Experimental results

| formula | static permittivity, experimental |
|---|---|
| Se (amorphous, 100 Hz to 10 GHz, 298 K) | 6 |
| Pb(Mg0.2167Nb0.4333Ti0.35)O3 (ceramic, perovskite, poled, constant stress, along poling axis, 298 K) | 3270 |
| PbTiO3 (ceramic, approximate, along polar axis, constant stress (free)) | 150 |
| PbBi2Ta2O9 (ceramic, small-signal, approximate, 298 K) | 180 |
| Bi0.98Sr0.02Fe0.98Mn0.02O3 (R3c, film, rhombohedrally distorted perovskite, at 100 kHz, annealed at 500 C) | 191 |
| BN (ceramic, hot pressed, microwave to millimeter-wave) | 4.87 |
| CdSe (P63mc, wurtzite, along c) | 9.29 |
| Ba1.95Sm4.0333Ti9O26 (ceramic, microwave frequency) | 78.1 |
| Si (diamond cubic) | 11.7 |
| Al2O3 (ceramic, at 1 MHz, 99% alumina substrate) | 9.9 |
| Al2O3 (ceramic, at 1 MHz, 99% purity) | 9.3 |
| Bi12GeO20 (eps11, clamped, 298 K) | 38 |
| SrTiO3 (ceramic, low-temperature maximum, at 10 kHz, stoichiometric Sr/Ti = 1) | 6300 |
| CoNb2O6 (5 to 500 kHz, along a, 298 K) | 18.4 |
| Al2O3 (amorphous, film, approximate, gate oxide) | 9 |
| KAlSi3O8 (adularia, along b) | 5.5 |